According to lab measurements, CsRh(SO4)2(H2O)12 (Pa-3, cubic H4_13) has a density of 2.2 g/cm³.
According to lab measurements, Au (compressed) has a density of 19 g/cm³.
According to lab measurements, LiAl5Si3O10(OH)8 (cookeite) has a density of 2.7 g/cm³.
According to lab measurements, SnS (orthorhombic) has a density of 5.2 g/cm³.
According to lab measurements, NaAlSi3O8 (albite, specific gravity, approximate, natural mineral) has a density of 2.6 g/cm³.
According to lab measurements, VSi2 has a density of 4.7 g/cm³.
In the laboratory, Si3N4 (β hexagonal, theoretical density) shows a density of 3.2 g/cm³.
In the laboratory, NiSbS shows a density of 6.7 g/cm³.
According to lab measurements, C has a density of 2.3 g/cm³.
According to lab measurements, PCl5 (P4/n, tetragonal) has a density of 2.1 g/cm³.
According to lab measurements, ZnS (F-43m, sphalerite, specific gravity, rounded to integer) has a density of 4 g/cm³.
In the laboratory, Mn (β, 293 K) shows a density of 7.3 g/cm³.
According to lab measurements, Na2CrO4 has a density of 2.7 g/cm³.
According to lab measurements, K2Ca(SO4)2(H2O) (syngenite) has a density of 2.6 g/cm³.
In the laboratory, CeErPbSi2S8 (trigonal, calculated from lattice parameters) shows a density of 4.5 g/cm³.
According to lab measurements, SiO2 (α-quartz) has a density of 2.7 g/cm³.
According to lab measurements, Re (hcp) has a density of 21 g/cm³.
According to lab measurements, ZnCO3 (smithsonite) has a density of 4.4 g/cm³.
According to lab measurements, Ba(Sm0.5Nb0.5)O3 (perovskite-type) has a density of 6.6 g/cm³.
In the laboratory, Mg(OH)2 (brucite, specific gravity, rounded) shows a density of 2.4 g/cm³.
According to lab measurements, Ca2Al2SiO7 (gehlenite) has a density of 3 g/cm³.
According to lab measurements, AlN (hexagonal) has a density of 3.2 g/cm³.
In the laboratory, Ag3CuS2 (I41/amd, jalpaite, measured density) shows a density of 6.8 g/cm³.
According to lab measurements, VN (Fm-3m, powder, NaCl type, 302 K) has a density of 6.1 g/cm³.
According to lab measurements, NaAlSi3O8 (albite, natural, Madagascar) has a density of 2.6 g/cm³.
According to lab measurements, MoCl2 (298 K) has a density of 3.7 g/cm³.
According to lab measurements, B (polycrystal, β-tetragonal) has a density of 2.4 g/cm³.
In the laboratory, PbBi2Te4 (trigonal) shows a density of 7.9 g/cm³.
According to lab measurements, ZnS (Ag-doped phosphor) has a density of 4.1 g/cm³.
In the laboratory, Be(BH4)2 (tetragonal, 298 K) shows a density of 0.6 g/cm³.
According to lab measurements, MnSb (P63/mmc, NiAs type) has a density of 6.9 g/cm³.
In the laboratory, MgO (298 K) shows a density of 3.6 g/cm³.